As measured, CsScO2 (cubic, cell of 64 formula units) is found to have a unit cell of a = 17.42 Å.
CrN (Fm-3m, powder, rock salt (B1), varies with formation temperature) was studied experimentally, and its unit cell equals a = 4.148 Å.
As measured, Mn3O4 (I41/amd, hausmannite, non-primitive cell with Z = 8) is found to have a unit cell of a = 8.136 Å, c = 9.442 Å.
As measured, Ti0.725Rh0.275 (Im-3m, bcc (βTi)) is found to have a unit cell of a = 3.157 Å.
As measured, UCo2Ge2 (I4/mmm, LT, ThCr2Si2 type) is found to have a unit cell of a = 4.01 Å, c = 9.878 Å.
Ar (cF4, 4.2 K) was studied experimentally, and its unit cell equals a = 5.312 Å.
Fe0.965Ni0.01Sn0.025 (α, Sn-saturated at 600 C, 1 wt% Ni, 5.2 wt% Sn) was studied experimentally, and its unit cell equals a = 2.885 Å.
As measured, PbZr0.5Ti0.5O3 (film, tetragonal perovskite) is found to have a unit cell of c = 4.1 Å.
TaO2F (Pm-3m, ReO3 type) was studied experimentally, and its unit cell equals a = 3.896 Å.
As measured, GdCo2 (cubic) is found to have a unit cell of a = 7.3 Å.
CaSi3Al2O10(H2O)3 (scolecite) was studied experimentally, and its unit cell equals a = 18.48 Å, b = 18.95 Å, c = 6.54 Å.
AlSb was studied experimentally, and its unit cell equals a = 6.135 Å.
Ba8Pt4Y3O17.5 (Pm-3m) was studied experimentally, and its unit cell equals a = 8.354 Å.
As measured, Fe (Im-3m, α, 1171 K) is found to have a unit cell of a = 2.901 Å.
KCNO (tetragonal, KN3 type) was studied experimentally, and its unit cell equals a = 6.07 Å, c = 7.03 Å.
As measured, NaSmGeO4 (Pbn21 setting) is found to have a unit cell of a = 5.27 Å, b = 11.7 Å, c = 6.5 Å.